{"formula": "FeS2 (Pnnm, marcasite)", "source": "experimental", "cohesive energy [eV per atom]": 3.9}
{"formula": "Na (Im-3m, bcc)", "source": "experimental", "cohesive energy [eV per atom]": 1.1}